Values from experiment

- Ba2NaNb5O15 (orthorhombic tungsten bronze, along a, 298 K): static permittivity (lab-measured) 238
- NH4Cl (solid): static permittivity (lab-measured) 7.22
- PbMoO4 (at 1.6 kHz, along c, 297.5 K): static permittivity (lab-measured) 40.6
- Na0.5K0.5NbO3 (ceramic, piezoelectric ceramic, free (constant stress)): static permittivity (lab-measured) 496
- Y2O3 (microwave, hundreds of MHz to tens of GHz): static permittivity (lab-measured) 11.8
- Pb0.80Sr0.20Zr0.53Ti0.47O3 (ceramic, poled, constant stress (eps33T), along poling axis): static permittivity (lab-measured) 1257
- (K0.4425Na0.52Li0.0375)(Nb0.8825Sb0.07Ta0.0475)O3 (ceramic, poled, peak value at optimised sintering and poling): static permittivity (lab-measured) 1825
- BaTiO3 (ferroelectric single crystal, along c): static permittivity (lab-measured) 129